formula & method & standard entropy [J/(mol K)] \\
\hline
Te2Br (298.15 K) & experiment & 147.8 \\
CaSO4 (anhydrite) & experiment & 105.7 \\
CaSO4(H2O)2 (gypsum, 298 K) & experiment & 193.8 \\
U (298 K) & experiment & 50.17 \\
Cd (298 K) & experiment & 51.67 \\
Fe3O4 (298 K) & experiment & 151 \\